Measured properties

In the laboratory, ZnO (P63mc, wurtzite, maximum of loss function from ellipsometry, in the basal plane) shows a bulk plasmon energy of 18.12 eV.

In the laboratory, Ag (shifted by interband transitions, not separable from 3.9 eV interband loss) shows a bulk plasmon energy of 3.75 eV.